| formula | elastic constant C11 [GPa], experimental |
|---|---|
| Tb (P63/mmc, hcp) | 69.2 |
| KI (Fm-3m, NaCl type, 298 K) | 27.71 |
| FeS2 (Pa-3, pyrite, approximate) | 360.9 |
| NaCl (Fm-3m, rocksalt, adiabatic, 80 K) | 57.6 |
| Sn (I41/amd, β-Sn (white), 300 K) | 72.3 |
| RbBr (300 K) | 31.7 |
| InSb (F-43m, cubic ZnS structure) | 66.7 |
| (Fe0.36Mg0.61Ca0.02)3Al2Si3O12 (garnet) | 292.2 |
| Nb (300 K) | 246.5 |
| Mg2SiO4 (forsterite, 700 K) | 314.5 |
| MgO (Fm-3m, halite) | 293 |
| LiF (573 K) | 81.8 |